Reported measurements

- Si (for Sb, 1373 K): diffusion coefficient (measured) 2e-14 cm²/s
- LiNbO3 (Li2O out-diffusion in vacuum, from erfc profile fit, for Li, in the basal plane, 1373 K): diffusion coefficient (measured) 4.2e-09 cm²/s
- Zr (P63/mmc, polycrystal, α, slow component, grains less favourably oriented, for Co, 917.15 K): diffusion coefficient (measured) 1.6e-09 cm²/s
- Cu (for Cu, 673 K): diffusion coefficient (measured) 5.2e-17 cm²/s
- Nb (Im-3m, bcc, for H, 773 K): diffusion coefficient (measured) 0.0001 cm²/s
- GaAs (Zn-doped, for Sn, 1123 K): diffusion coefficient (measured) 3.5e-14 cm²/s
- Ce0.7Gd0.3O1.85 (for O, 985 K): diffusion coefficient (measured) 6e-08 cm²/s
- Be (volume diffusion, 125 h anneal, for C, 620 K): diffusion coefficient (measured) 2.6e-13 cm²/s
- TiN (film, sputtered film on steel, annealed in hydrogen, for Fe, 973 K): diffusion coefficient (measured) 5e-16 cm²/s
- Zn18.1Cd4.4Ag77.5 (ternary interdiffusion, main coefficient, Ag as solvent, solvent-fixed frame, for Zn, 873 K): diffusion coefficient (measured) 3.3e-10 cm²/s
- Fe (polycrystal, for Ni, 1409 K): diffusion coefficient (measured) 6e-12 cm²/s
- Zr (P63/mmc, α, for Cd, 1086.65 K): diffusion coefficient (measured) 2.9e-13 cm²/s
- Zr (P63/mmc, α, random crystal orientation, for Au, 1113 K): diffusion coefficient (measured) 1.3e-11 cm²/s
- Ag (for Ag, 673 K): diffusion coefficient (measured) 2.7e-15 cm²/s
- CoFe2O4 (self-diffusion, depends on oxygen pressure, for Co, 1353 K): diffusion coefficient (measured) 2.7e-11 cm²/s
- YBa2Cu3O7 (undoped, silver-free, for O, 773 K): diffusion coefficient (measured) 2.77e-06 cm²/s